Experimental results

According to lab measurements, Pb2CuCl2(OH)4 (diaboleite) has a refractive index of 2.
In the laboratory, TeO2 (amorphous, at 1550 nm, bulk glass) shows a refractive index of 2.1.
According to lab measurements, Y2SiO5 (at 633 nm, printed as n_xy) has a refractive index of 1.8.
According to lab measurements, CsCl (at 200 nm, cubic, 298 K) has a refractive index of 1.9.
In the laboratory, KBF4 (Pnma, at 589 nm, orthorhombic, greatest principal value) shows a refractive index of 1.3.
According to lab measurements, Mg4(CO3)3(OH)2(H2O)3 (at 589 nm, hydromagnesite, least principal value) has a refractive index of 1.5.
In the laboratory, Sr5(PO4)3Cl (at 589 nm, in the basal plane) shows a refractive index of 1.7.
According to lab measurements, Cu (film, at 24.8 nm) has a refractive index of 0.95.
According to lab measurements, SiO2 (amorphous, at 410 nm) has a refractive index of 1.5.
In the laboratory, Sb2O3 (Fd-3m, at 589 nm, senarmontite) shows a refractive index of 2.1.
According to lab measurements, NH4H2AsO4 (at 486.1 nm, along c) has a refractive index of 1.5.
In the laboratory, Ca5(SiO4)2F2 (at 589 nm, middle principal value) shows a refractive index of 1.6.